When CaBr2 (tetragonal) is measured, the melting point is 1015 K. Researchers measured B4C and found that its melting point is 2720 K. Researchers measured CuTlTe2 and found that its melting point is 650 K. Researchers measured Ir (fcc) and found that its melting point is 2720 K.